Laboratory data

formula, source, linear thermal expansion coefficient [10⁻⁶/K]
"La2Mg3(NO3)12(H2O)24 (trigonal, along c, 200 K)", measured, 72.2
Co (1023 K), measured, 16.8
"PrCrO3 (approximate value, 1273 K)", measured, 9
"Y2W3O12 (film, orthorhombic, polycrystalline film on quartz substrate, along a, 373 to 873 K)", measured, -12.33
"Zr0.8Al0.2V1.8Mo0.2O7 (ceramic, cubic, 425 to 750 K)", measured, -2.68
Re (373 K), measured, 6.6
"TaC (face centered cubic, 293 to 2473 K)", measured, 6.5
"BN (ceramic, perpendicular to pressing direction, 2.08 g/cm3, contains 6% B2O3, 348 to 773 K)", measured, 1.1
"BN (polycrystal, hexagonal, BN ceramic, perpendicular to base plane, at about 900 C, along c)", measured, 24
Ge (918 K), measured, 7.5
"BaO (Fm-3m, powder, rock salt, 200 to 400 K)", measured, 12.8
NiAl2O4 (298 to 1273 K), measured, 8.41
"V2O5 (orthorhombic, axis setting with b = 4.37 A, along a, 300 K)", measured, -2.3
"La2O3 (P-3m1, A-rare earth structure, 298 to 1053 K)", measured, 11.9
"TiC (ceramic, commercial material, 293 K)", measured, 7.2
Li (100 K), measured, 21.2